Measured properties

When Cu (300 K) is measured, the thermal conductivity is 402 W/(m K).
When TiO2 (polycrystal, 400 K) is measured, the thermal conductivity is 6.92 W/(m K).
When BN (P63/mmc, hexagonal, highly oriented pyrolytic BN, along a, 298 K) is measured, the thermal conductivity is 400 W/(m K).
Researchers measured BeO (ceramic, 298 K) and found that its thermal conductivity is 230 W/(m K).
Researchers measured Ag (673 K) and found that its thermal conductivity is 406.1 W/(m K).
When TiO2 (ceramic, 0% porosity, 473 K) is measured, the thermal conductivity is 5.02 W/(m K).
When NaAl11O17 (polycrystal, beta alumina, 680 K) is measured, the thermal conductivity is 2.9 W/(m K).
When Cu (film, electrodeposited, 250 K) is measured, the thermal conductivity is 400 W/(m K).
Researchers measured SiO2 (low quartz, 298 K) and found that its thermal conductivity is 7.54 W/(m K).
Researchers measured Ti (900 K) and found that its thermal conductivity is 19.8 W/(m K).
When ZrSiO4 (zircon, natural, 298 K) is measured, the thermal conductivity is 4.56 W/(m K).
When Ba8Ga16Sn30 (I-43m, type VIII clathrate, lattice part, approximate, near room temperature, 298 K) is measured, the thermal conductivity is 0.7 W/(m K).
When SiO2 (amorphous, fused silica, rough average value, 366.5 K) is measured, the thermal conductivity is 1.44 W/(m K).
Researchers measured Si (1300 K) and found that its thermal conductivity is 25 W/(m K).
Researchers measured Pt (77 K) and found that its thermal conductivity is 87 W/(m K).
Researchers measured Cu0.935Ni0.065 and found that its thermal conductivity is 92 W/(m K).
When Zn (room temperature or 0-100 C mean) is measured, the thermal conductivity is 111 W/(m K).
Researchers measured Fe0.64Ni0.36 (Invar) and found that its thermal conductivity is 13 W/(m K).
When Pb0.995Sn0.005Te0.997I0.003 (Fm-3m, 6.1e+19 carriers per cm³, rock-salt, lattice part, n-type, iodine-doped, 298 K) is measured, the thermal conductivity is 1.46 W/(m K).
When Ti (173 K) is measured, the thermal conductivity is 25 W/(m K).
When Li (293 K) is measured, the thermal conductivity is 79 W/(m K).
Researchers measured Pu (298 K) and found that its thermal conductivity is 6.5 W/(m K).
When ZrB2 (ceramic, >97% dense, about 99.1 at% pure, 1416 K) is measured, the thermal conductivity is 91 W/(m K).
Researchers measured Bi0.48Sb1.52Te2.91Se0.09 (polycrystal, p-type, Pb-doped, pressed powder, along pressing direction, 315 K) and found that its thermal conductivity is 1.88 W/(m K).
When MgO (ceramic, dense, fine-grained, typical value, 773 K) is measured, the thermal conductivity is 16 W/(m K).
When Bi2Te3 (film, total, in film plane, polycrystalline coevaporated film, 298 K) is measured, the thermal conductivity is 1.3 W/(m K).
Researchers measured Fe3Al2(SiO4)3 (almandine, 298 K) and found that its thermal conductivity is 3.6 W/(m K).
Researchers measured Bi0.5Sb1.5Te3 (film, p-type, optimized annealed film, 250 K) and found that its thermal conductivity is 1.28 W/(m K).
Researchers measured Nb (400 K) and found that its thermal conductivity is 55 W/(m K).
When Ag (100 K) is measured, the thermal conductivity is 444 W/(m K).
When CaCO3 (R-3c, calcite) is measured, the thermal conductivity is 3.4 W/(m K).
Researchers measured Eu0.25Dy0.75Pd1.02Sb (F-43m, half-Heusler, 298 K) and found that its thermal conductivity is 3.6 W/(m K).